When In0.53Ga0.47As (lattice-matched, with InP) is measured, the size of the conduction band offset is 210 meV.
Researchers measured Zn0.8Cd0.2Se (with ZnS0.08Se0.92) and found that its size of the conduction band offset is 305 meV.